Measured properties

Researchers measured Si (n-type, donor density 1e16 cm-3) and found that its electron mobility is 1200 cm²/(V s). When InP (6.2e+07 carriers per cm³, Fe-doped semi-insulating, annealed 900 C 50 h, cooled 1 C/min, Hall, 298 K) is measured, the electron mobility is 3635 cm²/(V s).